Reported measurements

Na2KC60 (fcc above 305 K) was studied experimentally, and its unit cell equals a = 14.18 Å.
As measured, Ca5Si6O17(H2O)5 (tobermorite 11A MDO1, F2dd setting) is found to have a unit cell of a = 11.27 Å, b = 7.39 Å, c = 44.97 Å.
As measured, Ca9BaCO3(PO4)6 is found to have a unit cell of a = 9.45 Å, c = 6.91 Å.
TiCl2 (P-3m1, CdI2 type) was studied experimentally, and its unit cell equals a = 3.56 Å.
Pr0.64Ca0.36MnO3 (orthorhombic) was studied experimentally, and its unit cell equals a = 5.41 Å, b = 5.44 Å, c = 7.68 Å.
As measured, CeC2 (C11) is found to have a unit cell of a = 5.49 Å, c = 6.49 Å.
Co2SiO4 was studied experimentally, and its unit cell equals a = 6.01 Å, b = 10.31 Å, c = 4.78 Å.
As measured, GaSr (AlSr type) is found to have a unit cell of a = 12.48 Å.
H2O (ice, 273 K) was studied experimentally, and its unit cell equals a = 4.52 Å, c = 7.37 Å.
KB(CN)4 (tetragonal) was studied experimentally, and its unit cell equals a = 6.98 Å, c = 14.21 Å.
La0.4Pr0.6Co5 (degassed, hydrogen removed) was studied experimentally, and its unit cell equals a = 5.04 Å, c = 3.95 Å.
As measured, Fe3C (ε, hexagonal) is found to have a unit cell of a = 4.77 Å, c = 4.35 Å.
As measured, SnTe (cF8) is found to have a unit cell of a = 6.3 Å.
As measured, FeP (MnP (B31) type) is found to have a unit cell of a = 5.79 Å, b = 5.19 Å, c = 3.1 Å.
As measured, BaB2O4 (R3, β, hexagonal axes) is found to have a unit cell of a = 12.53 Å, c = 12.72 Å.
As measured, Ti8Co3Ru18B8 (P4/mbm, 298 K) is found to have a unit cell of a = 17.53 Å, c = 2.96 Å.